Reported measurements

- Ba0.92Ca0.08TiO3 (ceramic, poled, low signal; 95 wt% BaTiO3, 5 wt% CaTiO3): piezoelectric coefficient d31 (measured) -58 pC/N
- ZnO (hexagonal 6mm): piezoelectric coefficient d31 (measured) -5.4 pC/N
- Ba0.8Pb0.2TiO3 (ceramic, poled): piezoelectric coefficient d31 (measured) -13 pC/N
- CdSe (P63mc, wurtzite): piezoelectric coefficient d31 (measured) -3.9 pC/N
- Pb(Ti0.46Zr0.54)O3 (ceramic, perovskite, rhombohedral, poled): piezoelectric coefficient d31 (measured) -60 pC/N
- AlN (P63mc, film, wurtzite, effective thin-film coefficient d31,f, 10 um film on stainless steel foil): piezoelectric coefficient d31 (measured) -1.4 pC/N
- Pb(Mg0.3333Nb0.6667)0.125Zr0.44Ti0.435O3 (ceramic, poled ceramic): piezoelectric coefficient d31 (measured) -106 pC/N
- PbMg0.2267Nb0.4533Ti0.32O3: piezoelectric coefficient d31 (measured) -930 pC/N